Measured properties

formula	shear modulus (measured) [GPa]
CdTiO3 (perovskite, isotropic aggregate)	98
HfC (Fm-3m, NaCl type, sample density 11.94 g/cm3, not fully dense, 298 K)	182